compound & method & bond length [Å] \\
\hline
Zn2SiO4 (R-3, willemite, mean of M1 tetrahedron, for Zn-O) & experiment & 1.958 \\
CrO3 (shortest of several distances, for Cr-O) & experiment & 1.6 \\